When InAs (purest material, drift, 300 K) is measured, the electron mobility is 33000 cm²/(V s).
Researchers measured AlSb (approximate, 300 K) and found that its electron mobility is 200 cm²/(V s).
When Ba8.00Ga15.66In0.20Sn30.14 (I-43m, 3.8e+19 carriers per cm³, type-VIII clathrate, n-type, Hall, 300 K) is measured, the electron mobility is 59.6 cm²/(V s).
Researchers measured Si (very pure, lightly doped, 298 K) and found that its electron mobility is 1500 cm²/(V s).
When Se is measured, the electron mobility is 1 cm²/(V s).
When Ge (300 K) is measured, the electron mobility is 3600 cm²/(V s).
Researchers measured Si (diamond, drift, 300 K) and found that its electron mobility is 1450 cm²/(V s).
When KBr (at liquid-helium temperature, zone-refined, photoexcited carriers) is measured, the electron mobility is 130000 cm²/(V s).
When Sn (Fd-3m, α, approximate) is measured, the electron mobility is 1600 cm²/(V s).
Researchers measured MgO (Fm-3m, rocksalt, Hall, 300 K) and found that its electron mobility is 10 cm²/(V s).
Researchers measured Mg2Si (polycrystal, 4.3e+19 carriers per cm³, undoped, n-type, sintered, Hall) and found that its electron mobility is 145 cm²/(V s).
When Al0.087Ga0.913As (film, 2.2e+15 carriers per cm³, n-type, OMVPE epitaxial layer, Hall, 300 K) is measured, the electron mobility is 4700 cm²/(V s).
Researchers measured Ga2O3 (5.1e+18 carriers per cm³, β, optical mobility from plasma broadening, taking m*=0.28; n-type, Sn-doped, along b) and found that its electron mobility is 48 cm²/(V s).
When InP (doping 1e16 cm-3, 300 K) is measured, the electron mobility is 3200 cm²/(V s).
When GaAs (film, 5e+14 carriers per cm³, n-type low-pressure MOVPE epilayer, 77 K) is measured, the electron mobility is 125000 cm²/(V s).
When InN (film, n-type, 5-8e18 cm-3, reactively sputtered) is measured, the electron mobility is 250 cm²/(V s).